Measured properties

Al2SiO5 (Pnma, sillimanite, assessed for consistency with phase equilibria, 298 K) | experimental | formation enthalpy -2590 kJ/mol
InN (P63mc, wurtzite) | experimental | formation enthalpy -19 kJ/mol
NiSO4(H2O)6 (α, green, tetragonal, 298 K) | experimental | formation enthalpy -2680 kJ/mol
ZnO (298 K) | experimental | formation enthalpy -348 kJ/mol
BaC2 (tetragonal) | experimental | formation enthalpy -82 kJ/mol
BaCO3 (α, 298 K) | experimental | formation enthalpy -1190 kJ/mol
Mg3Al2Si3O12 (pyrope, 298.15 K) | experimental | formation enthalpy -6290 kJ/mol
Be(OH)2 (298.15 K) | experimental | formation enthalpy -907 kJ/mol
BaCl2 (298 K) | experimental | formation enthalpy -859 kJ/mol
Ag2CrO4 (Pnma, orthorhombic, 298.15 K) | experimental | formation enthalpy -732 kJ/mol
Cr2O3 (Cr2O3 type, 298 K) | experimental | formation enthalpy -1130 kJ/mol
CdTe (F-43m, zincblende) | experimental | formation enthalpy -100 kJ/mol
P (red, relative to yellow phosphorus, 298.15 K) | experimental | formation enthalpy -18 kJ/mol
MgSO4(H2O)6 (298 K) | experimental | formation enthalpy -3080 kJ/mol
BN (graphite type, 298 K) | experimental | formation enthalpy -253 kJ/mol
KIO3 (P21/m, monoclinic, 298 K) | experimental | formation enthalpy -508 kJ/mol